Experimental results

Measurements on MnP (rhomb, 298 K) yield a standard entropy of 52.3 J/(mol K). Measurements on KN3 yield a standard entropy of 85.98 J/(mol K). Measurements on La2Te3 (298 K) yield a standard entropy of 231.63 J/(mol K). Measurements on Co3O4 (298 K) yield a standard entropy of 119 J/(mol K). Measurements on Al(OH)3 (monoclinic, 298.15 K) yield a standard entropy of 70 J/(mol K). Measurements on MgSO4(H2O)6 (298 K) yield a standard entropy of 352 J/(mol K). Measurements on AuF3 (298 K) yield a standard entropy of 114 J/(mol K). By experiment, one obtains for SiO2 (crystalline, 298 K) a standard entropy of 41 J/(mol K). By experiment, one obtains for CaSO4(H2O)0.5 (β, fine-crystalline, 298 K) a standard entropy of 134.3 J/(mol K). By experiment, one obtains for Mg3N2 (298 K) a standard entropy of 87.9 J/(mol K). Measurements on Cr8O21 (298 K) yield a standard entropy of 512.96 J/(mol K). Measurements on NbCl3.13 (298 K) yield a standard entropy of 150.62 J/(mol K).